Values from experiment

Pb(Ni0.33Ta0.67)O3 (perovskite-type) by measurement -> density 10.189 g/cm³
Li4HgSn2Se7 (monoclinic, 153 K) by measurement -> density 4.764 g/cm³
Be3Al2Si6O18 (P6/mcc, beryl (emerald)) by measurement -> density 2.72 g/cm³
Mg3Al2Si3O12 (pyrope, natural mineral, specific gravity) by measurement -> density 3.582 g/cm³
Sc2O3 (cubic) by measurement -> density 3.91 g/cm³
Mn2SiO4 (tephroite, mineral specific gravity) by measurement -> density 4.1 g/cm³
Fe3(PO4)2(OH)2 (P43212, lipscombite, synthetic) by measurement -> density 3.68 g/cm³
PbFe6(SO4)4(OH)12 (plumbojarosite) by measurement -> density 3.65 g/cm³
Sn (Fd-3m, gray tin, diamond structure) by measurement -> density 5.7 g/cm³
Cu (commercial metal) by measurement -> density 8.89 g/cm³
KCl (291 K) by measurement -> density 1.9893 g/cm³
NH4Cl (solid, 288 to 298 K) by measurement -> density 1.54 g/cm³